Values from experiment

## KH2PO4 (r63, unclamped)
Measured results
Pockels coefficient: 9.37 pm/V

## LiNbO3 (at 630 nm, r22 = -r12, low frequency)
Measured results
Pockels coefficient: 6.9 pm/V

## BaTiO3 (at 546 nm, tetragonal 4mm, r51, clamped (high frequency))
Measured results
Pockels coefficient: 820 pm/V

## CdS (at 1150 nm, hexagonal, r42, unclamped)
Measured results
Pockels coefficient: 2 pm/V

## SrS2O6(H2O)4 (at 546 nm, trigonal 32, r11, unclamped)
Measured results
Pockels coefficient: 0.1 pm/V

## AgGaSe2 (I-42d, at 1150 nm, chalcopyrite, r41, unclamped)
Measured results
Pockels coefficient: 4.5 pm/V

## KH2PO4 (at 500 nm, tetragonal, r41)
Measured results
Pockels coefficient: 8.6 pm/V

## LiNbO3 (at 633 nm, r13, unclamped)
Measured results
Pockels coefficient: 10 pm/V